Reported measurements

When NiS (P63/mmc, first-order transition) is measured, the Néel temperature is 263 K.
When CeB6 (dipolar antiferromagnetic order; antiferroquadrupolar transition at higher temperature) is measured, the Néel temperature is 2.3 K.
When PbFe0.5Ta0.5O3 (perovskite) is measured, the Néel temperature is 180 K.
Researchers measured CuCl0.67Br0.33LaNb2O7 (P4/mmm) and found that its Néel temperature is 17 K.